Experimental results

Researchers measured HgGa2Se4 (tetragonal) and found that its density is 6.1 g/cm³.
Researchers measured H2O (ice, approximate, rounded value) and found that its density is 0.917 g/cm³.
When RhAs2 (CoSb2 type, X-ray density) is measured, the density is 8.15 g/cm³.
When Ca2Fe(PO4)2(H2O)4 (anapaite, 298 K) is measured, the density is 2.8 g/cm³.
When H3BO3 (P-1, sassolite, calculated from unit cell) is measured, the density is 1.5 g/cm³.
When Co (initial density of shock samples) is measured, the density is 8.82 g/cm³.
Researchers measured FeAl(PO4)(OH)2(H2O) (Aea2, childrenite, calculated from cell) and found that its density is 3.15 g/cm³.
When Pr6O11 (298 K) is measured, the density is 6.9 g/cm³.
Researchers measured FePO4(H2O)2 and found that its density is 2.74 g/cm³.
When Mo is measured, the density is 10.28 g/cm³.
When MnSi (cubic) is measured, the density is 5.85 g/cm³.
Researchers measured CaYb2S4 (Pnma, Yb3S4 type) and found that its density is 5.37 g/cm³.
When KAlSi2O6 (low leucite, tetragonal, 293 K) is measured, the density is 2.47 g/cm³.
Researchers measured NaBePO4 (beryllonite) and found that its density is 2.84 g/cm³.
Researchers measured Si (α, 298 K) and found that its density is 2.33 g/cm³.
Researchers measured Al2O3 (γ, spinel) and found that its density is 3.619 g/cm³.
When Cs2SeS2O6 (Pbca, orthorhombic) is measured, the density is 3.55 g/cm³.
Researchers measured ZnO (powder, pigment, given as specific gravity) and found that its density is 5.65 g/cm³.
Researchers measured CoCO3 (cobalticalcite) and found that its density is 4.1 g/cm³.
Researchers measured Gd3Ga5O12 (garnet) and found that its density is 7.02 g/cm³.
When Ca3Cr2(SiO4)3 (garnet) is measured, the density is 3.9 g/cm³.
Researchers measured CsI (Tl- or Na-doped scintillator) and found that its density is 4.51 g/cm³.
Researchers measured Al6Fe (Cmcm, orthorhombic) and found that its density is 3.45 g/cm³.
When BaAl2Si2O8 (P21/c, paracelsian, X-ray density from cell) is measured, the density is 3.342 g/cm³.
When AlPO4(H2O)2 (Pbca, variscite) is measured, the density is 2.5 g/cm³.
When (UO2)3(AsO4)2(H2O)12 (troegerite) is measured, the density is 3.3 g/cm³.
Researchers measured Na0.4Ca0.6Al1.6Si2.4O8 (labradorite, from specific gravity) and found that its density is 2.7 g/cm³.
When Pb (chemical lead grade) is measured, the density is 11.35 g/cm³.
When GdB6 (Pm-3m) is measured, the density is 5.309 g/cm³.
When YbGeSe3 (triclinic, experimental density) is measured, the density is 4.01 g/cm³.
When KH2PO4 (tetragonal, given as specific gravity) is measured, the density is 2.338 g/cm³.
Researchers measured SbI3 (hexagonal, 297 K) and found that its density is 4.85 g/cm³.